formula, source, Curie temperature [°C]
Ni0.55Pt0.45, lab-measured, -71
Fe0.92Ge0.08 (disordered bcc), lab-measured, 755
"Ni47.7Mn31.1Ga21.2 (film, austenite, epitaxial film on MgO(100), on cooling, approximate)", lab-measured, 90
Ni0.75Mn0.25 (atomically ordered), lab-measured, 470
CoFe2O4 (grown from melt), lab-measured, 505
SrFe12O19, lab-measured, 480
CrO2, lab-measured, 130
"Fe (Im-3m, bcc)", lab-measured, 780
Gd, lab-measured, 26
Ni0.9949Cr0.0051 (polycrystal), lab-measured, 333
"Ni0.804Fe0.156Cr0.040 (Cr-Permalloy, converted from wt.%)", lab-measured, 421
"Mg0.75Fe2.25O4 (Fd-3m, spinel)", lab-measured, 490
"Fe2O3 (powder, γ, inverse spinel on a tetragonal superlattice)", lab-measured, 590
"Fe0.651Ni0.349 (fcc, Invar, 36 wt% Ni)", lab-measured, 232
Co65.7Fe4.3Si17B13 (amorphous), lab-measured, 147
Mg0.85Mn0.45Fe1.7O4 (ceramic), lab-measured, 275